In the laboratory, Ni (600 K) shows a thermal conductivity of 66 W/(m K).
In the laboratory, Be (100 K) shows a thermal conductivity of 1010 W/(m K).